{"formula": "Ti (atomisation enthalpy)", "source": "experimental", "cohesive energy [kJ/mol]": 470}
{"formula": "Au (enthalpy of atomization from standard state, 298 K)", "source": "experimental", "cohesive energy [kJ/mol]": 368}